When CoSO4(H2O) (at 589 nm, least principal value) is measured, the refractive index is 1.603.

Researchers measured MnCl2 (R-3m, at 589 nm, scacchite, along c) and found that its refractive index is 1.622.

When LiNbO3 is measured, the refractive index is 2.23.

Researchers measured KClO4 (at 656 nm, orthorhombic, least principal value) and found that its refractive index is 1.4712.